Au0.9112Pd0.0888 (400 K) by measurement -> resistivity 6.17 μΩ cm
W (approximate value) by measurement -> resistivity 5.5 μΩ cm
Ta (1000 K) by measurement -> resistivity 44 μΩ cm
Au (pure, drawn, 293 K) by measurement -> resistivity 2.4 μΩ cm
LiSn (electrical conductivity, 423 K) by measurement -> resistivity 35.1 μΩ cm
Hf (polycrystal, α, iodide-process Hf, up to 1.5% Zr, 1400 K) by measurement -> resistivity 158 μΩ cm
In (77 K) by measurement -> resistivity 1.7 μΩ cm
Na (Im-3m, bcc, 293 K) by measurement -> resistivity 4.77 μΩ cm
Cu (polycrystal, annealed commercial-purity wire, 100% conductivity standard, 293 K) by measurement -> resistivity 1.7241 μΩ cm
TaGe2 (P6222, CrSi2 type, 298 K) by measurement -> resistivity 35 μΩ cm
Yb (600 K) by measurement -> resistivity 44 μΩ cm
U by measurement -> resistivity 29.4 μΩ cm